## K4(AlSiO4)3 (sodalite)
Measured results
Néel temperature: 70 K

## CoO (fcc Co lattice)
Measured results
Néel temperature: 291 K

## TbRu2Si2
Measured results
Néel temperature: 58 K

## Ni3B2O6 (Pnnm, orthorhombic)
Measured results
Néel temperature: 49 K

## Mn0.94Fe0.06Si (P213, B20, helimagnetic ordering temperature)
Measured results
Néel temperature: 16.5 K

## CeAl2 (Fd-3m, MgCu2 type)
Measured results
Néel temperature: 3.8 K

## KFeBr3 (Pnma)
Measured results
Néel temperature: 9.5 K

## Pb2Sr2PrCu3O8 (Pr sublattice ordering, approximate)
Measured results
Néel temperature: 5.8 K

## Ba2EuRuO6 (double perovskite)
Measured results
Néel temperature: 42 K

## UPt3 (hexagonal)
Measured results
Néel temperature: 5 K

## PrCrO3 (orthorhombic perovskite)
Measured results
Néel temperature: 239 K

## K2FeO4 (approximate)
Measured results
Néel temperature: 5 K

## NiO (Fm-3m, rock salt, approximate)
Measured results
Néel temperature: 530 K

## YBa2Cu3O6.35
Measured results
Néel temperature: 300 K

## Sr2MnWO6
Measured results
Néel temperature: 13 K

## Tm2Fe3Si5 (P4/mnc, Sc2Fe3Si5 type)
Measured results
Néel temperature: 1.13 K

## Ho (paramagnetic to helical phase)
Measured results
Néel temperature: 130 K

## Sr2MnMoO6 (B-site ordered perovskite)
Measured results
Néel temperature: 12 K

## CoTiO3 (R-3, ilmenite)
Measured results
Néel temperature: 36 K

## FeCl2(H2O)2 (C2/m)
Measured results
Néel temperature: 21.5 K

## NiF2 (rutile)
Measured results
Néel temperature: 73 K

## URu2Si2 (approximate, spin-density-wave transition)
Measured results
Néel temperature: 17.5 K

## TlFeS2 (C2/m)
Measured results
Néel temperature: 196 K

## Fe2O3 (R-3c, α (hematite))
Measured results
Néel temperature: 946 K

## La0.5Bi0.5Fe0.5Mn0.5O3 (perovskite)
Measured results
Néel temperature: 240 K

## NdCrO3 (orthorhombic perovskite)
Measured results
Néel temperature: 224 K

## CoCl2(H2O)6
Measured results
Néel temperature: 2.25 K

## FeF3 (onset of antiferromagnetism with weak ferromagnetism)
Measured results
Néel temperature: 364 K

## TbFeO3 (Fe sublattice ordering)
Measured results
Néel temperature: 651 K

## LaFeO3 (Pnma, orthorhombic, G-type)
Measured results
Néel temperature: 750 K

## UN1.73 (α-U2N3+x)
Measured results
Néel temperature: 33 K

## BiFeO3 (R3c, rhombohedral perovskite)
Measured results
Néel temperature: 647 K